Laboratory data

Cu2S (α, 298 K) | experimental | formation enthalpy -79.37 kJ/mol
Co3O4 (298 K) | experimental | formation enthalpy -887.6 kJ/mol
TiN (Fm-3m, NaCl type, 298 K) | experimental | formation enthalpy -336.8 kJ/mol
CrB (orthorhombic) | experimental | formation enthalpy -75.4 kJ/mol
As2O3 (298 K) | experimental | formation enthalpy -657 kJ/mol
Mg2SiO4 (Pnma, forsterite, 298 K) | experimental | formation enthalpy -2170 kJ/mol
KClO4 (Pnma, orthorhombic, 298 K) | experimental | formation enthalpy -433.3 kJ/mol
UO2Br2(H2O) (298.15 K) | experimental | formation enthalpy -1455.9 kJ/mol
BaBr2(H2O)2 (298 K) | experimental | formation enthalpy -1366.1 kJ/mol
Ca4Fe2(CO3)(OH)12(H2O)6 (298 K) | experimental | formation enthalpy -7485 kJ/mol
ReCl5 (monoclinic, 298 K) | experimental | formation enthalpy -361 kJ/mol
NaHSeO3 (298 K) | experimental | formation enthalpy -759.23 kJ/mol
CoP (relative to white phosphorus, 298 K) | experimental | formation enthalpy -125.6 kJ/mol
GeBi4Te7 | experimental | formation enthalpy -191 kJ/mol
(NH4)2Cr2O7 (298 K) | experimental | formation enthalpy -1790 kJ/mol
Al2S3 (298 K) | experimental | formation enthalpy -724 kJ/mol
CaMg(CO3)2 (dolomite, 298 K) | experimental | formation enthalpy -2325.2 kJ/mol
FeCl2(H2O)4 (monoclinic) | experimental | formation enthalpy -1552 kJ/mol
Nd2S3 (orthorhombic, 298 K) | experimental | formation enthalpy -1191 kJ/mol
KClO3 (298 K) | experimental | formation enthalpy -391.4 kJ/mol
TiAl3 (300 K) | experimental | formation enthalpy -145.6 kJ/mol
MnCl2 (298 K) | experimental | formation enthalpy -488.8 kJ/mol
BaF2 (298 K) | experimental | formation enthalpy -1204 kJ/mol
CdSe2O5 (298 K) | experimental | formation enthalpy -828 kJ/mol